Measured properties

In the laboratory, CdS (greenockite, clamped, along c) shows a static permittivity of 9.53.
According to lab measurements, Ba0.995La0.005TiO3 (ceramic, 0.5 mol% La-doped BaTiO3, liquid-phase doping, 298 K) has a static permittivity of 8000.
In the laboratory, Hf0.866Gd0.134O1.933 (amorphous, film, 10 nm film on Si, annealed at 450 C, Gd/(Gd+Hf) from XPS, 298 K) shows a static permittivity of 31.6.
In the laboratory, CuCl (cubic, -43m, clamped) shows a static permittivity of 8.3.